Measurements on CsBr (77 K) yield a pressure derivative of the bulk modulus of 4.786. By experiment, one obtains for Mg2SiO4 (wadsleyite, isothermal, anhydrous) a pressure derivative of the bulk modulus of 3.9. Measurements on NaCl (936 K) yield a pressure derivative of the bulk modulus of 6.35. Measurements on Na (295 K) yield a pressure derivative of the bulk modulus of 3.84. By experiment, one obtains for PbO2 (Pnma, PbCl2 type) a pressure derivative of the bulk modulus of 3.8. By experiment, one obtains for CsI (powder, isothermal) a pressure derivative of the bulk modulus of 5.9. Measurements on Mg1.76Fe0.24SiO4 (Fd-3m, ringwoodite, hydrous with 1.00 wt% H2O) yield a pressure derivative of the bulk modulus of 5.3. Measurements on NaAlSi2O6 (C2/c, jadeite) yield a pressure derivative of the bulk modulus of 3.3. Measurements on Al2O3 (R-3c, powder, corundum, minor contaminant compressed within PON, nonhydrostatic, 298 K) yield a pressure derivative of the bulk modulus of 7. Measurements on Mg2SiO4 (Fd-3m, spinel (γ)) yield a pressure derivative of the bulk modulus of 4.3. By experiment, one obtains for Ta (Im-3m, polycrystal, bcc) a pressure derivative of the bulk modulus of 3.2. By experiment, one obtains for Ni (Rydberg-Vinet fit, updated ruby pressure scale, 300 K) a pressure derivative of the bulk modulus of 5.322. By experiment, one obtains for Mg2SiO4 (polycrystal, olivine (α), adiabatic, linear fit to about 12 GPa, 298 K) a pressure derivative of the bulk modulus of 4.4. Measurements on AlN (4-coordinated) yield a pressure derivative of the bulk modulus of 4.4. By experiment, one obtains for AgCl a pressure derivative of the bulk modulus of 6.4. Measurements on NaF yield a pressure derivative of the bulk modulus of 5.1. Measurements on BeO (P63mc, wurtzite (bromellite)) yield a pressure derivative of the bulk modulus of 5.1. Measurements on LiF (isothermal) yield a pressure derivative of the bulk modulus of 5.1. By experiment, one obtains for W a pressure derivative of the bulk modulus of 3.67. By experiment, one obtains for Er (isothermal, 298 K) a pressure derivative of the bulk modulus of 3.537. Measurements on NaF (villiaumite) yield a pressure derivative of the bulk modulus of 5.2. By experiment, one obtains for SiO2 (quartz, from elastic constants, 298 K) a pressure derivative of the bulk modulus of 6.3. Measurements on FeS2 yield a pressure derivative of the bulk modulus of 5.73. Measurements on MnO (manganosite, adiabatic) yield a pressure derivative of the bulk modulus of 5.28. By experiment, one obtains for Mg1.78Fe0.22SiO4 (Fd-3m, ringwoodite, hydrous with 0.93 wt% H2O) a pressure derivative of the bulk modulus of 7.9. Measurements on Al2O3 (R-3c, corundum type, ruby, 0.05 mol% Cr, 300 K) yield a pressure derivative of the bulk modulus of 4.3. Measurements on CsBr (286 K) yield a pressure derivative of the bulk modulus of 5.387. Measurements on Fe2SiO4 (Fd-3m, ringwoodite, isothermal, converted from adiabatic) yield a pressure derivative of the bulk modulus of 5.6. By experiment, one obtains for Fe3S (I-4, tetragonal, Cr3P type, isothermal, fitted with K = 156 GPa, NaCl-B2 pressure scale, 300 K) a pressure derivative of the bulk modulus of 3.8. Measurements on SrO (Fm-3m, rock salt, isothermal, 298 K) yield a pressure derivative of the bulk modulus of 5.96. By experiment, one obtains for KF (6-coordinate) a pressure derivative of the bulk modulus of 5.4. Measurements on BaTe yield a pressure derivative of the bulk modulus of 7.